Laboratory data

OsSi2 (298 K) by measurement -> formation enthalpy -24.6 kcal/mol
GaCl3 (298 K) by measurement -> formation enthalpy -125 kcal/mol
Sn (Fd-3m, gray, 298 K) by measurement -> formation enthalpy -0.49 kcal/mol
Mg(NO3)2(H2O)2 (298 K) by measurement -> formation enthalpy -336.62 kcal/mol
Sb2O5 by measurement -> formation enthalpy -229.6 kcal/mol
MnS (α, 298 K) by measurement -> formation enthalpy -49.5 kcal/mol
ZrC (298 K) by measurement -> formation enthalpy -44 kcal/mol
Na2S(H2O)5 (298 K) by measurement -> formation enthalpy -452.7 kcal/mol
As2O5(H2O)4 (298 K) by measurement -> formation enthalpy -500.3 kcal/mol
PbB2O4 (polycrystal, 298 K) by measurement -> formation enthalpy -372 kcal/mol
CdTe (F-43m, zincblende, 300 K) by measurement -> formation enthalpy -24 kcal/mol
ZrN (cubic) by measurement -> formation enthalpy -82.2 kcal/mol
HgCl (precipitated) by measurement -> formation enthalpy -32 kcal/mol
NaCNS (298 K) by measurement -> formation enthalpy -39.94 kcal/mol
HfN (298 K) by measurement -> formation enthalpy -88.2 kcal/mol
NaAlSiO4 (nepheline, 298 K) by measurement -> formation enthalpy -504 kcal/mol